{"formula": "CaCO3 (R-3c, at 1497.2 nm, calcite, relative to air, along c)", "source": "measured", "refractive index": 1.4774}
{"formula": "SrTiO3", "source": "measured", "refractive index": 2.47}
{"formula": "K2CrO4 (Pnma, at 589 nm, tarapacaite, least principal value)", "source": "measured", "refractive index": 1.687}
{"formula": "BaB2O4 (at 643.85 nm, β, along c)", "source": "measured", "refractive index": 1.5501}
{"formula": "LiKSO4 (at 589 nm, along c, 298 K)", "source": "measured", "refractive index": 1.4717}
{"formula": "Al2O3 (long-wavelength electronic limit n_inf, extrapolated, along c)", "source": "measured", "refractive index": 1.7478}
{"formula": "Rb2Mg(SO4)2(H2O)6 (at 656 nm, least principal value)", "source": "measured", "refractive index": 1.4648}
{"formula": "GaAs (at 633 nm)", "source": "measured", "refractive index": 3.85}
{"formula": "AsS (P21/c, at 589 nm, realgar, greatest principal value)", "source": "measured", "refractive index": 2.7}
{"formula": "CsI (at 632.8 nm)", "source": "measured", "refractive index": 1.78}
{"formula": "BaB2O4 (at 1014 nm, in the basal plane)", "source": "measured", "refractive index": 1.6561}
{"formula": "BaTiO3 (at 632.8 nm, along c, 298 K)", "source": "measured", "refractive index": 2.3637}
{"formula": "FeAsO4(H2O)2 (Pbca, at 589 nm, scorodite, natural mineral, greatest principal value)", "source": "measured", "refractive index": 1.814}
{"formula": "GaSe (at 632.8 nm, along c)", "source": "measured", "refractive index": 2.74}
{"formula": "K2S4O6 (at 589 nm, least principal value, 298 K)", "source": "measured", "refractive index": 1.5896}
{"formula": "ZnO (P63mc, at 589 nm, wurtzite, along c, 298 K)", "source": "measured", "refractive index": 2.02}
{"formula": "NH4H2PO4 (at 546.1 nm, approximate, in the basal plane, 298 K)", "source": "measured", "refractive index": 1.52}
{"formula": "CdSe (at 1013.9 nm, along c, 298 K)", "source": "measured", "refractive index": 2.5677}
{"formula": "RbCl (wavelength 1-8 um)", "source": "measured", "refractive index": 1.48}
{"formula": "GaAs (at 193 nm, 298 K)", "source": "measured", "refractive index": 1.4}
{"formula": "CaMg0.8Fe0.2SiO4 (at 589 nm, monticellite, greatest principal value)", "source": "measured", "refractive index": 1.674}
{"formula": "LiNbO3 (at 1000 nm, in the basal plane)", "source": "measured", "refractive index": 2.238}
{"formula": "Na2SiO3 (Cmc21, at 589 nm, orthorhombic, least principal value)", "source": "measured", "refractive index": 1.513}
{"formula": "ZnS (at 5000 nm)", "source": "measured", "refractive index": 2.22}